composition & method & melting point [°C] \\
\hline
TiC (cubic face-centered) & experiment & 3150 \\
AlTl(SO4)2(H2O)12 (alum) & experiment & 91 \\
TiO2 (tetragonal) & experiment & 1843 \\
InSn2I5 & experiment & 290 \\
AgGaGeS4 (orthorhombic, incongruent) & experiment & 845 \\
Mn0.616Ni0.384 (minimum-melting solid solution, 60 wt% Mn) & experiment & 1020 \\
Mg2Sn & experiment & 783.4 \\
RbSrCl3 & experiment & 660 \\
Mo2C & experiment & 2527 \\
VB & experiment & 2570 \\
TiFe (Pm-3m, CsCl type, incongruent, peritectic) & experiment & 1317 \\
Ta0.215Re0.785 (χ, congruent) & experiment & 2790 \\
Rb2PdCl4 (congruent) & experiment & 526 \\
WC (simple hexagonal) & experiment & 2867 \\
CaSiO3 (α, pseudowollastonite) & experiment & 1540 \\
GaP (F-43m, zinc blende) & experiment & 1480 \\
TiN (in N2) & experiment & 2950 \\
Au (temperature scale fixed point) & experiment & 1063 \\
Rb5Hf4F21 & experiment & 410 \\
SiH4 & experiment & -186.4 \\
Cr & experiment & 1907 \\
MnTiO3 (hexagonal) & experiment & 1360 \\
NaAlH4 (Ti-doped) & experiment & 180 \\
HBO2 & experiment & 176 \\
NiBi (incongruent) & experiment & 655 \\
Al6Si2O13 (mullite, incongruent, approximate) & experiment & 1830 \\
B4C (trigonal) & experiment & 2450 \\
ClOF3 (solid) & experiment & -42 \\
TaB2 & experiment & 3270 \\
ZrAl2 & experiment & 1640 \\
K2WO4(KPO3)2 (congruent) & experiment & 646 \\
W (cubic) & experiment & 3422 \\